Measured properties

According to lab measurements, CsBr (298.15 K) has a formation enthalpy of -405.4 kJ/mol.
According to lab measurements, BeO (hexagonal, 298 K) has a formation enthalpy of -599.13 kJ/mol.
According to lab measurements, KF (Fm-3m, B1, 298 K) has a formation enthalpy of -568.61 kJ/mol.
According to lab measurements, BaSe (Fm-3m, B1, 298.15 K) has a formation enthalpy of -393 kJ/mol.
According to lab measurements, LaPb3 (Pm-3m, AuCu3 type, 298 K) has a formation enthalpy of -206 kJ/mol.
In the laboratory, LiCl (cubic) shows a formation enthalpy of -408 kJ/mol.
In the laboratory, Ca2B2O5 (P21/c, 298 K) shows a formation enthalpy of -2734.4 kJ/mol.
In the laboratory, SiO2 (alpha, 298 K) shows a formation enthalpy of -910 kJ/mol.
According to lab measurements, NbO2 (298 K) has a formation enthalpy of -795.7 kJ/mol.
In the laboratory, Na2B4O7(H2O)10 (298 K) shows a formation enthalpy of -6288.6 kJ/mol.
According to lab measurements, HfBr4 (298.15 K) has a formation enthalpy of -767.3 kJ/mol.
According to lab measurements, RbH (Fm-3m, rock salt, 298 K) has a formation enthalpy of -59 kJ/mol.